{"formula": "LaTaON2 (powder, perovskite, from absorption onset wavelength, diffuse reflectance)", "source": "measured", "optical gap [eV]": 2.0}
{"formula": "Li12Si7 (approximate; attributed to direct gap at zone centre, compound is weakly metallic, optical measurements)", "source": "measured", "optical gap [eV]": 0.5}
{"formula": "EuO (Fm-3m, NaCl structure, absorption edge, optical absorption, 300 K)", "source": "measured", "optical gap [eV]": 1.12}
{"formula": "Ga2O3 (β, direct absorption edge, E parallel to a, undoped (001) substrate, polarized transmittance, along a, 298 K)", "source": "measured", "optical gap [eV]": 4.55}